Task: give the experimental result for Ca (α, 298 K).
Answer: standard entropy 9.9 cal/(mol K)

Q: What standard entropy has been measured for BaCO3 (Pnma, witherite, 298 K)?
A: 26.8 cal/(mol K).